{"formula": "SiC (F-43m, 3C, acceptor, for Al)", "source": "measured", "defect level above the valence band [eV]": 0.257}
{"formula": "GaAs (acceptor, semi-insulating p-type; charge state assignment (Cr3+ or Cr2+) disputed, for Cr, 95 K)", "source": "measured", "defect level above the valence band [eV]": 0.77}
{"formula": "GaN (acceptor, N site, for C)", "source": "measured", "defect level above the valence band [eV]": 0.89}